formula & method & thermal conductivity [W/(m K)] \\
\hline
InSb (1e+17 carriers per cm³, n-type, 373 K) & experiment & 14 \\
Te (in the basal plane, 80 K) & experiment & 6.2 \\
Cu (293 K) & experiment & 393.5 \\
Al2O3 (ceramic, alumina) & experiment & 25 \\
Al2SiO4F2 (topaz, along c, 358 K) & experiment & 15.6 \\
TiC (ceramic, typical value) & experiment & 30 \\
Ag (79.35 K) & experiment & 439 \\
SiO2 (amorphous, silica glass, 293 K) & experiment & 1.25 \\
Sc (polycrystal, 173.2 K) & experiment & 15 \\
SiC (CVD material) & experiment & 175 \\
BeO (ceramic, hot pressed, bulk density 2.97 g/cm3, 311 K) & experiment & 216.3 \\
TiC (ceramic, cubic, 400 K) & experiment & 33 \\
CaF2 (373 K) & experiment & 7.99 \\
Ti (α, hcp, 300 K) & experiment & 22 \\
Nb4AlC3 (lattice part, 1300 K) & experiment & 7 \\
TiO2 (P42/mnm, rutile, along c, 300 K) & experiment & 10.4 \\
Pt (298 K) & experiment & 71.5 \\
Hf0.6Zr0.4NiSn0.995Sb0.005 (polycrystal, half-Heusler, lattice part, 298 K) & experiment & 3.09 \\
Pt (1200 K) & experiment & 83.2 \\
Rb (Im-3m, bcc, 293.15 K) & experiment & 58.2 \\
Ti2AlC0.5N0.5 (lattice part, Wiedemann-Franz electronic part subtracted, 298 K) & experiment & 12.4 \\
Rh & experiment & 146 \\
Au (150 K) & experiment & 325 \\
MgO (80 K) & experiment & 460 \\
LaMnO3 (298 K) & experiment & 1.95 \\
Na (298 K) & experiment & 132 \\
TiN (373 K) & experiment & 21 \\
Sb (bulk) & experiment & 24 \\
Mg2SiO4 (forsterite, 0% porosity, 1073 K) & experiment & 2.1 \\
U (273 to 373 K) & experiment & 26.4 \\
AlN (commercial packaging insulator) & experiment & 170 \\
AgCl (cubic, 300 K) & experiment & 1.19 \\